NaCl (Fm-3m, rock-salt, 2.735 K) | lab-measured | linear thermal expansion coefficient 0.0023 10⁻⁶/K
Zn (273 to 373 K) | lab-measured | linear thermal expansion coefficient 29.8 10⁻⁶/K
Nd2O3 (ceramic, 298 to 1273 K) | lab-measured | linear thermal expansion coefficient 11.26 10⁻⁶/K
La0.9Sr0.1CrO3 (513 to 1273 K) | lab-measured | linear thermal expansion coefficient 10.7 10⁻⁶/K